Reported measurements

Experiments find that UO2 (from Debye-Waller factor, using average atomic mass, diffraction) has a Debye temperature of 395 K.
Experiments find that Fe0.9729Co0.0271 (minor C, Si, Mn, 0.27% Ni impurities, elastic, 298 K) has a Debye temperature of 482 K.